Measured properties

[lab-measured] AsPd2 (C22, quenched): superconducting temperature = 1.71 K
[lab-measured] Pb (at zero pressure): superconducting temperature = 7.24 K
[lab-measured] Pb (Fm-3m, fcc): superconducting temperature = 7.193 K
[lab-measured] TiC (Fm-3m, NaCl type): superconducting temperature = 1.15 K
[lab-measured] Ti (zero magnetic field): superconducting temperature = 0.4 K
[lab-measured] TmBa2Cu3O6.4 (small superconducting volume fraction): superconducting temperature = 23 K
[lab-measured] Nb3Sn (Pm-3n, A15, crystalline): superconducting temperature = 18 K
[lab-measured] V3Si0.6Sn0.4 (Pm-3n, Cr3Si type): superconducting temperature = 9.7 K
[lab-measured] EuRbFe4As4 (P4/mmm, 1144-type, approximate): superconducting temperature = 36 K
[lab-measured] V (film, epitaxial film): superconducting temperature = 5.4 K
[lab-measured] ThIr2 (Laves phase): superconducting temperature = 6.5 K
[lab-measured] W (film, film sputtered with Xe): superconducting temperature = 5.5 K